composition, source, Schottky barrier for electrons [eV]
"GaAs (4e+15 carriers per cm³, with Au, 300 K)", lab-measured, 0.83
"Si (chemically prepared surface, with Mo, 300 K)", lab-measured, 0.59
"CdS (in hydrogen, interface reacted to Pt sulfide, with Pt)", lab-measured, 1.63
"GaAs (co-sputtered contact, with WAl)", lab-measured, 0.71
"Si (n-type, about 0.5 ohm cm, with Al)", lab-measured, 0.61